Another example is OsSbS, with a bandgap of 1.2 eV.

Os2Zr is a metallic conductor, and has no bandgap.

The bandgap of W3Os is 0 eV, as it is metallic.

OsSi (Eg = 0.34 eV) is a narrow-gap material.